NiO (initial rapid chemisorption, for O2) by measurement -> heat of adsorption 54 kcal/mol
Pt ((110) face, for CO) by measurement -> heat of adsorption 32 kcal/mol
Ta (film, initial heat, for N2, 300 K) by measurement -> heat of adsorption 140 kcal/mol
Nb (for O2) by measurement -> heat of adsorption 210 kcal/mol